Laboratory data

[experimental] SrSe: pressure derivative of the bulk modulus = 5.5
[experimental] MgH2 (TiO2 type): pressure derivative of the bulk modulus = 3.4